Laboratory data

Te (polycrystal, for Hg, 543 to 713 K) by measurement -> activation energy of diffusion 78 kJ/mol
FeO (wustite, nonstoichiometric, H2O/H2 pressure ratio 0.86, for O, 973 to 1423 K) by measurement -> activation energy of diffusion 251 kJ/mol
Mg (for Zn, 740 to 893 K) by measurement -> activation energy of diffusion 119 kJ/mol
TiO2 (for Ti, 1470 to 1783 K) by measurement -> activation energy of diffusion 251 kJ/mol
Fe (fcc, for Fe) by measurement -> activation energy of diffusion 268 kJ/mol
Zr (β, for H, 1033 to 1283 K) by measurement -> activation energy of diffusion 35 kJ/mol
Fe0.649Cr0.161Ni0.190 (fcc, for Ni) by measurement -> activation energy of diffusion 300 kJ/mol
Fe (α, paramagnetic state, magnetic term alpha=0.232, for Sn, 673 to 1163 K) by measurement -> activation energy of diffusion 190 kJ/mol
Ni (fcc, second term of two-exponential fit, for Ni) by measurement -> activation energy of diffusion 357 kJ/mol
Ni (fcc, divacancy term of two-exponential fit, for Ni) by measurement -> activation energy of diffusion 357 kJ/mol
Zr0.85Ca0.15O1.85 (Fm-3m, fluorite, vacancy migration, composition-fixed vacancies, for O) by measurement -> activation energy of diffusion 120 kJ/mol
CoO (representative literature value, for O) by measurement -> activation energy of diffusion 392 kJ/mol